Experimental results

compound	magnetic order (measured)
Ni3B2O6	antiferromagnetic
Ce3Pd20Ge6 (Fm-3m, Cr23C6 type)	antiferromagnetic
Fe2O3 (R-3c, α (hematite), corundum, bulk, below 260 K; weak ferromagnet above)	antiferromagnetic
YCo12B6 (R-3m, SrNi12B6 type)	ferromagnetic